- Mg: melting point (experimental) 649.3 °C
- Ta (bcc): melting point (experimental) 2995 °C
- Li8(BO2)2(SO4)3: melting point (experimental) 742 °C
- PoCl4: melting point (experimental) 300 °C
- ZnSb (melts with decomposition): melting point (experimental) 546 °C
- K2Cr2O7: melting point (experimental) 393 °C
- W (fibre or wire): melting point (experimental) 3410 °C
- Am (γ): melting point (experimental) 1176 °C
- BiAlCl6 (congruent): melting point (experimental) 184 °C
- La2O2S: melting point (experimental) 2070 °C
- V2C (incongruent, peritectic, carbon-rich V2C): melting point (experimental) 2165 °C
- PrCl3(H2O)7: melting point (experimental) 109 °C
- FeSO4(H2O)7 (monoclinic): melting point (experimental) 64 °C
- W2C (congruent, maximum of melting curve): melting point (experimental) 2776 °C
- Ni: melting point (experimental) 1445 °C
- Tb(NO3)3(H2O)6: melting point (experimental) 89.3 °C
- La3InS6 (incongruent): melting point (experimental) 1110 °C
- Na2Se4: melting point (experimental) 290 °C
- P4O10 (H-form): melting point (experimental) 420 °C
- BiF5: melting point (experimental) 154 °C
- SO3 (beta): melting point (experimental) 32.5 °C
- RbBr0.62Cl0.38 (solid solution, melting minimum): melting point (experimental) 682 °C
- Pb2P2Se6 (congruent): melting point (experimental) 812 °C
- CaB2O4: melting point (experimental) 1152 °C
- Zn4(BO2)6S (sodalite, incongruent): melting point (experimental) 1070 °C
- AlAs: melting point (experimental) 1740 °C
- YBr3 (anhydrous): melting point (experimental) 904 °C
- Mg2SiO4 (powder, forsterite, in air): melting point (experimental) 1883 °C
- Al6Si2O13 (Pbam, mullite, congruent): melting point (experimental) 1850 °C
- Ca3Al10O18: melting point (experimental) 1735 °C
- ClF (solid): melting point (experimental) -155.6 °C
- (NPBr2)4: melting point (experimental) 202 °C